Experimental results

formula	Young's modulus (lab-measured) [GPa]
ZrO2 (ceramic, tough zirconia ceramic)	200
Cu0.903Zn0.097 (polycrystal, α (fcc), nominal composition, converted from wt% Zn)	124